Values from experiment

Ti0.984Co0.016 (polycrystal, for Ti, 1233 to 1777 K) by measurement -> diffusion prefactor D0 0.00126 cm²/s
MgO (oxygen vacancy diffusion, from Fe3+ band reduction in H2+Ar, for O vacancy, 1073 to 1473 K) by measurement -> diffusion prefactor D0 363 cm²/s
Zr (polycrystal, β, second of two listed Arrhenius terms, for Ce, 1153 to 1873 K) by measurement -> diffusion prefactor D0 42.17 cm²/s
Ag (chemical diffusion, 0-2 at.% Cu, for Cu, 1023 to 1073 K) by measurement -> diffusion prefactor D0 0.52 cm²/s
YbPO4 (I41/amd, zircon structure, 3He, synthetic, preferentially parallel to c, for He, along c) by measurement -> diffusion prefactor D0 179 cm²/s
Fe (bcc, for C) by measurement -> diffusion prefactor D0 0.0039 cm²/s
PbSe (1e+18 carriers per cm³, for Cl) by measurement -> diffusion prefactor D0 1.6e-08 cm²/s
InSb (for Cd) by measurement -> diffusion prefactor D0 1.26 cm²/s
Ag (for Pt, 923 to 1223 K) by measurement -> diffusion prefactor D0 6 cm²/s
Ge (for In, 827 to 1192 K) by measurement -> diffusion prefactor D0 18000 cm²/s
Si (interstitial oxygen, about 300 C to melting point, for O) by measurement -> diffusion prefactor D0 0.13 cm²/s
Au (polycrystal, for Au, 993 to 1273 K) by measurement -> diffusion prefactor D0 0.14 cm²/s
V (for V) by measurement -> diffusion prefactor D0 0.4 cm²/s
Ag0.472Mg0.528 (Pm-3m, B2, for Ag, 773 to 973 K) by measurement -> diffusion prefactor D0 0.31 cm²/s
Ni (for Fe, 1478 to 1669 K) by measurement -> diffusion prefactor D0 1 cm²/s
Zr (α, low-temperature branch, solid solution, for O, 563 to 923 K) by measurement -> diffusion prefactor D0 0.0661 cm²/s